Experiments find that AgGaS2 has an elastic constant C11 of 88 GPa.